Reported measurements

composition, source, elastic constant C23 [GPa]
"Mg1.826Fe0.162SiO4 (olivine, 298 K)", experimental, 68.8
Mg2SiO4 (forsterite (olivine)), experimental, 72.8
"Fe2SiO4 (fayalite, 500 K)", experimental, 93.7
"Mg0.85Fe0.15SiO3 (orthopyroxene, orthopyroxene, 85% enstatite)", experimental, 49.6
"Fe2SiO4 (fayalite (olivine), 298 K)", experimental, 92
BaSO4 (baryte), experimental, 29.8
"BaSO4 (barite, 298 K)", experimental, 28.9
"U (α, 293 K)", experimental, 107